Measurements on InTe yield an electron mass of 0.09 m_e.

By experiment, one obtains for Bi0.871Sb0.129 (6.4e+14 carriers per cm³, cyclotron mass at Fermi level, L-point ellipsoid axis, along C2) an electron mass of 0.042 m_e.

By experiment, one obtains for HgSe (F-43m, zinc blende) an electron mass of 0.03 m_e.

Measurements on Cu3AsSe4 (2.7e+18 carriers per cm³, n-type, 298 K) yield an electron mass of 0.22 m_e.

Measurements on Cu2O yield an electron mass of 0.99 m_e.

By experiment, one obtains for InSb (from low-temperature measurements) an electron mass of 0.0145 m_e.

Measurements on Ge (L valley, longitudinal) yield an electron mass of 1.59 m_e.

By experiment, one obtains for InP (F-43m, zincblende, polaron mass, 143 K) an electron mass of 0.084 m_e.

By experiment, one obtains for PbTe (transverse, 300 K) an electron mass of 0.034 m_e.

By experiment, one obtains for GaAs (cubic) an electron mass of 0.06 m_e.

Measurements on InSb (conduction band edge at Gamma, 300 K) yield an electron mass of 0.012 m_e.

By experiment, one obtains for (Cd0.7Zn0.28Mn0.02)3As2 (1e+18 carriers per cm³, cyclotron mass at Fermi level, extrapolated to zero field) an electron mass of 0.032 m_e.

By experiment, one obtains for ZnO (P63mc, wurtzite, bare band mass at conduction band minimum, in the basal plane) an electron mass of 0.247 m_e.

By experiment, one obtains for CdTe (zincblende, density-of-states) an electron mass of 0.1 m_e.

By experiment, one obtains for Pb0.83Sn0.17Te (Fm-3m, NaCl structure, L-point valley, band-edge mass, transverse) an electron mass of 0.0135 m_e.

By experiment, one obtains for InAs (F-43m, zincblende, Gamma valley) an electron mass of 0.026 m_e.

Measurements on Si (high purity n-type, longitudinal, 1.26 K) yield an electron mass of 0.9163 m_e.

By experiment, one obtains for Ge (averaged mass of a single valley) an electron mass of 0.22 m_e.

By experiment, one obtains for AgBr (Fm-3m, rocksalt, band mass, corrected for polaron coupling) an electron mass of 0.215 m_e.

By experiment, one obtains for Pb0.98Mn0.02Te (Fm-3m, 5e+19 carriers per cm³, NaCl type, conductivity mass, n-type) an electron mass of 0.097 m_e.

By experiment, one obtains for InSb (bare band mass, polaron enhancement excluded) an electron mass of 0.014 m_e.

Measurements on InSb (2.3e+17 carriers per cm³, n-type, mass at Fermi level, nonparabolic band; measured at either 77 or 296 K) yield an electron mass of 0.027 m_e.

By experiment, one obtains for GaP (F-43m, zincblende, conductivity) an electron mass of 0.35 m_e.

Measurements on AlSb (F-43m, sphalerite, X minimum, transverse) yield an electron mass of 0.25 m_e.

By experiment, one obtains for InSb (approximate value) an electron mass of 0.014 m_e.

Measurements on ZnO yield an electron mass of 0.26 m_e.

By experiment, one obtains for SnO2 an electron mass of 0.33 m_e.

By experiment, one obtains for Ge (Fd-3m, diamond, transverse, 4 K) an electron mass of 0.08152 m_e.

By experiment, one obtains for InAs (298 K) an electron mass of 0.023 m_e.

By experiment, one obtains for SnO2 (film, n-type, degenerate) an electron mass of 0.3 m_e.

Measurements on ZnO (4 K) yield an electron mass of 0.27 m_e.

Measurements on HgSe yield an electron mass of 0.03 m_e.